Measured properties

[lab-measured] ZrO2 (ceramic, 3 N load, structural ceramic): Knoop hardness = 11.7 GPa
[lab-measured] Cu (Fm-3m, fcc, minimum over indenter orientations and crystal faces): Knoop hardness = 0.34 GPa
[lab-measured] SiC (ceramic, mixed 4H and 6H, 100 g load, 1.5 wt% C added, about 0.6 wt% O in powder): Knoop hardness = 28.38 GPa
[lab-measured] C (Fd-3m, diamond): Knoop hardness = 75.75 GPa
[lab-measured] GaSb (F-43m, sphalerite, varies by 0.27 GPa with indenter orientation): Knoop hardness = 4.48 GPa
[lab-measured] SiC (ceramic, 1 kg load, hot pressed at 2100 C with 2.5 wt% AlN, 0.2 wt% B4C and surfactant additives, 99.5% dense): Knoop hardness = 20.6 GPa
[lab-measured] C (Fd-3m, (111) face, diamond, Australian diamond, along [1-10]): Knoop hardness = 75.5 GPa
[lab-measured] BN (cubic, approximate guide value, abrasive grain): Knoop hardness = 45 GPa